Reported measurements

As measured, Fe (273 K) is found to have a density of 7865 kg/m³. As measured, WB (tetragonal) is found to have a density of 15730 kg/m³. As measured, (ZrO2)0.96(Y2O3)0.04 (P42/nmc, tetragonal, 298 K) is found to have a density of 6050 kg/m³. Ac (Fm-3m, fcc, 293 K) was studied experimentally, and its density equals 10060 kg/m³.